Values from experiment

[lab-measured] DyCu2Si2 (I4/mmm, ThCr2Si2 type, for Si-Si): bond length = 2.525 Å
[lab-measured] PuRu2 (Fd-3m, Cu2Mg type, for Ru-Ru): bond length = 2.643 Å